Experiments find that UB2 (298 K) has a standard entropy of 56 J/(mol K).
Experiments find that WO2.96 (298 K) has a standard entropy of 75 J/(mol K).
Experiment gives ZnBr2(H2O)2 a standard entropy of 199 J/(mol K).
Experiment gives Al2SiO5 (kyanite, 298 K) a standard entropy of 84 J/(mol K).
Experiments find that Ni (α, 298 K) has a standard entropy of 30 J/(mol K).
Experiment gives CdSe (α, from vapour pressure at 813-1013 K, 298.15 K) a standard entropy of 91 J/(mol K).
Experiments find that Se (trigonal, 298 K) has a standard entropy of 42 J/(mol K).
Experiments find that SnTe (298.15 K) has a standard entropy of 100 J/(mol K).
Experiment gives ZnO (298 K) a standard entropy of 43 J/(mol K).
Experiment gives SiO2 (alpha cristobalite, 298 K) a standard entropy of 43 J/(mol K).
Experiment gives PbSe (selected from third-law and electrochemical cell data, 298.15 K) a standard entropy of 105 J/(mol K).
Experiments find that NaNO3 (α, 298 K) has a standard entropy of 116 J/(mol K).